composition & method & microindentation hardness [GPa] \\
\hline
Ge & experiment & 8.6 \\
La0.2Y0.8B6 (approximate, read from figure) & experiment & 22 \\
SiO2 (amorphous) & experiment & 6 \\
MoB (δ, tetragonal) & experiment & 25 \\
SiC (ceramic, sintered, commercial) & experiment & 27.4 \\
B4C (ceramic) & experiment & 38 \\
Al2O3 (film, plastic universal hardness Hupl, 4.6 um coating) & experiment & 10.4 \\
CuGaTe2 & experiment & 3.404 \\
WC & experiment & 24.5 \\
Al2O3 (R-3c, corundum, light-red ruby (Cr-doped), load 0.98 N) & experiment & 24.321 \\
MoB2 (ceramic) & experiment & 12 \\
Cr4B (0.5 N load, 298 K) & experiment & 12.2 \\